Reported measurements

Measurements on Ca3Si2O7(H2O)3 (foshallasite, given as specific gravity) yield a density of 2.5 g/cm³.
Measurements on Pb4FeSb6S14 (jamesonite, calculated from lattice constants) yield a density of 5.679 g/cm³.
Measurements on CaO (cubic) yield a density of 3.32 g/cm³.
By experiment, one obtains for In (printed as specific gravity) a density of 7.3 g/cm³.
Measurements on Mn23.4Pd54.6P22 (amorphous) yield a density of 8.84 g/cm³.
By experiment, one obtains for IBr (Cmc21, X-ray density, 293 K) a density of 4.49 g/cm³.
By experiment, one obtains for Mg a density of 1.8 g/cm³.
By experiment, one obtains for RbSbBrF3 (P-1, triclinic) a density of 4.23 g/cm³.
Measurements on La3Nb0.5Ga5.3Al0.2O14 (langasite type, 298 K) yield a density of 5.9 g/cm³.
By experiment, one obtains for HgTe (coloradoite) a density of 8.0855 g/cm³.
By experiment, one obtains for CaMg(CO3)2 (dolomite, particle specific gravity) a density of 2.9 g/cm³.
Measurements on NiTi (austenite, typical value for wire) yield a density of 6.45 g/cm³.
Measurements on YFe10Mo2 (I4/mmm, ThMn12 type, theoretical density from lattice constants) yield a density of 7.9733 g/cm³.
By experiment, one obtains for Ag4(S3N2O2)9(AsF6)4(SO2) (R3c, X-ray density) a density of 2.55 g/cm³.
By experiment, one obtains for MgCl2(NH4Cl)(H2O)6 (rhombic) a density of 1.456 g/cm³.
By experiment, one obtains for Si3N4 (P31c, α) a density of 3.19 g/cm³.